Measurements on Eu2Ga3 (incongruent) yield a melting point of 790 °C.

Measurements on MgV2O6 yield a melting point of 710 °C.

By experiment, one obtains for Lu a melting point of 1651 °C.

Measurements on SiCl(NCO)3 yield a melting point of -35 °C.

Measurements on Rb3NdCl6 (β) yield a melting point of 773 °C.

By experiment, one obtains for Pt5Al3 a melting point of 1465 °C.

By experiment, one obtains for BrCl (solid, equilibrium temperature, liquid partly dissociated into Br2 and Cl2) a melting point of -66 °C.

By experiment, one obtains for Te (metallic tellurium) a melting point of 449.5 °C.

Measurements on CdSe0.15Te0.85 (congruent minimum, composition approximate) yield a melting point of 1091 °C.

By experiment, one obtains for Pt0.552Rh0.448 a melting point of 1930 °C.

By experiment, one obtains for Nb3Si (incongruent) a melting point of 1980 °C.

Measurements on CdSn2S5 (congruent; compound's existence disputed) yield a melting point of 800 °C.

By experiment, one obtains for Cs4Ge4Se12 (orthorhombic, congruent) a melting point of 452 °C.

By experiment, one obtains for H2SO4(H2O)4 a melting point of -28.27 °C.

By experiment, one obtains for CrO2F2 (sublimes at 29.6 C) a melting point of 31.6 °C.

By experiment, one obtains for Y a melting point of 1515 °C.

Measurements on WC (P-6m2, α-WC, incongruent, peritectic decomposition) yield a melting point of 2776 °C.

Measurements on LaF3 (P-3c1, LaF3 type) yield a melting point of 1493 °C.

By experiment, one obtains for InP (under 27 atm dissociation pressure) a melting point of 1062 °C.

By experiment, one obtains for Rb2GeF6 a melting point of 696 °C.

By experiment, one obtains for Re (hexagonal close-packed) a melting point of 3170 °C.

Measurements on Ni2Si (β) yield a melting point of 1318 °C.

By experiment, one obtains for HCl (solid, triple point) a melting point of -114.19 °C.

Measurements on Co(ClO4)2(H2O)6 (in sealed tube) yield a melting point of 191 °C.